## Au3LiNa2 (P63/mmc, ordered MgZn2 type, for Na-Na)
Measured results
bond length: 3.14 Å

## ZnO (P63mc, wurtzite, the three bonds not along c, for Zn-O)
Measured results
bond length: 1.973 Å